TaSi2 (P6222, CrSi2 type, in the basal plane, 298 K) | experimental | resistivity 40.1 μΩ cm
Pt0.826Rh0.174 (nominal Pt-10 wt% Rh) | experimental | resistivity 18.5 μΩ cm
Fe (commercial ingot iron, typical value) | experimental | resistivity 9 μΩ cm
Co (1200 K) | experimental | resistivity 70.5 μΩ cm